Reported measurements

| compound | piezoelectric coefficient e31 [C/m²], experimental |
|---|---|
| Li2B4O7 | 0.19 |
| PbYb0.3Nb0.3Ti0.4O3 (film, perovskite, effective thin-film e31,f, (111) epitaxial film) | -2.5 |